Measured properties

- Y (hcp, 293 K): heat capacity (lab-measured) 26 J/(mol K)
- CuFeS2 (I-42d, chalcopyrite, 303 K): heat capacity (lab-measured) 100 J/(mol K)
- P (complex cubic, 293 K): heat capacity (lab-measured) 23 J/(mol K)
- Tb (298 K): heat capacity (lab-measured) 29 J/(mol K)
- ZrSiO4 (I41/amd, zircon, mean over temperature range, 273 to 373 K): heat capacity (lab-measured) 101 J/(mol K)
- Cr2O3 (298 K): heat capacity (lab-measured) 120 J/(mol K)
- Ta (Im-3m, bcc, 273 K): heat capacity (lab-measured) 25 J/(mol K)
- Pt (mean over 0-100 C, 273 to 373 K): heat capacity (lab-measured) 25 J/(mol K)
- As4O6 (cubic, 298 K): heat capacity (lab-measured) 204 J/(mol K)
- SnO (tetragonal, 298 K): heat capacity (lab-measured) 48 J/(mol K)
- Mg (mean over temperature range, 291 to 372 K): heat capacity (lab-measured) 25 J/(mol K)
- Sm (298 K): heat capacity (lab-measured) 30 J/(mol K)
- KH2PO4 (298 K): heat capacity (lab-measured) 117 J/(mol K)
- Si3N4 (ceramic, 298 K): heat capacity (lab-measured) 98 J/(mol K)
- BeCl2 (beta, 298 K): heat capacity (lab-measured) 62 J/(mol K)
- Cs (298 K): heat capacity (lab-measured) 32 J/(mol K)
- Al (mean over the range, 273 to 373 K): heat capacity (lab-measured) 25 J/(mol K)
- InAs (298 K): heat capacity (lab-measured) 48 J/(mol K)
- Na3AlF6 (298 K): heat capacity (lab-measured) 216 J/(mol K)
- Pt (mean over the temperature range, 273 to 373 K): heat capacity (lab-measured) 26 J/(mol K)
- Sn (gray, 283 K): heat capacity (lab-measured) 24 J/(mol K)
- C (graphite, mean over 32-212 F, 273 to 373 K): heat capacity (lab-measured) 10 J/(mol K)
- PbI2 (298.15 K): heat capacity (lab-measured) 78 J/(mol K)
- Au (291 K): heat capacity (lab-measured) 26 J/(mol K)